Values from experiment

La2.25Li2Nb1.25Ti2.75O13 (I4/mmm, Ruddlesden-Popper type) | experimental | unit cell a = 3.88 Å
AlYO3 (perovskite, distorted perovskite, multiple cell) | experimental | unit cell a = 7.34 Å, b = 7.34 Å, c = 7.34 Å
CsCuBr3 | experimental | unit cell a = 12.78 Å, b = 7.67 Å, c = 12.65 Å
Li2CO3 (zabuyelite) | experimental | unit cell c = 6.19 Å
Ca7Mg(SiO4)4 (bredigite, P2nn setting) | experimental | unit cell a = 10.91 Å, b = 18.34 Å, c = 6.74 Å
EuCu1.65Ge2.35 (I4/mmm, CeAl2Ga2 type) | experimental | unit cell a = 4.21 Å, c = 10.34 Å
ZrPd2 (I4/mmm, MoSi2 type) | experimental | unit cell a = 3.43 Å, c = 8.64 Å
UOTe (P4/nmm, PbFCl type) | experimental | unit cell a = 4.01 Å, c = 7.5 Å
InAlCuO4 (R-3m, (1,1)-type) | experimental | unit cell c = 24.36 Å
Ba0.85Sr0.15TiO3 (ceramic, tetragonal perovskite) | experimental | unit cell a = 3.98 Å, c = 4 Å
SiC (51R(1), hexagonal axes) | experimental | unit cell a = 3.07 Å
NaCl (cubic) | experimental | unit cell a = 5.64 Å
CdS (hexagonal) | experimental | unit cell a = 4.14 Å, c = 6.71 Å
YBa2Cu3O7 (orthorhombic 1-2-3) | experimental | unit cell a = 3.82 Å, b = 3.89 Å, c = 11.66 Å
Rb2Ag2GeS4 (monoclinic) | experimental | unit cell a = 7.47 Å
Zn(BPO4(OH)2) (orthorhombic) | experimental | unit cell a = 9.15 Å, b = 8.97 Å, c = 10.59 Å